Measured properties

Experiments find that UO3 (ε, 298 K) has a formation enthalpy of -1214 kJ/mol.
Experiments find that MgSiO3 (enstatite, 298 K) has a formation enthalpy of -1547.8 kJ/mol.
Experiment gives PbSO4 a formation enthalpy of -921.1 kJ/mol.
Experiment gives As2O5 (amorphous, 298.15 K) a formation enthalpy of -925 kJ/mol.
Experiment gives NH4F (P63mc, wurtzite type (B4), 298 K) a formation enthalpy of -467 kJ/mol.
Experiment gives GeO2 (quartz form, 298 K) a formation enthalpy of -540.1 kJ/mol.
Experiment gives CdSe a formation enthalpy of -136 kJ/mol.
Experiments find that Fe2TiO5 (pseudobrookite, 298 K) has a formation enthalpy of -1753.5 kJ/mol.
Experiment gives CuF2 (monoclinic, 298 K) a formation enthalpy of -538.9 kJ/mol.
Experiments find that MoO2Cl2(H2O) has a formation enthalpy of -1028.8 kJ/mol.
Experiment gives SnTe (cubic, 298 K) a formation enthalpy of -60.7 kJ/mol.
Experiment gives Co(NH3)4Cl3 (trans isomer of [Co(NH3)4Cl2]Cl) a formation enthalpy of -877.4 kJ/mol.
Experiment gives CaMoO4 (tetragonal, 298 K) a formation enthalpy of -1546 kJ/mol.
Experiments find that PtS (298 K) has a formation enthalpy of -81.671 kJ/mol.
Experiments find that ZnSiO3 (298 K) has a formation enthalpy of -1263 kJ/mol.
Experiment gives TaC0.802 (298 K) a formation enthalpy of -132 kJ/mol.